Measured properties

compound, source, unit cell
Cu2ZnGeS4 (orthorhombic), experimental, c = 6.13 Å
HoRh1.2Sn3.9 (tetragonal phase II), experimental, a = 13.747 Å
"LaN (Fm-3m, NaCl type)", experimental, a = 5.3 Å
"RuP2 (loellingite, 298 K)", experimental, c = 2.871 Å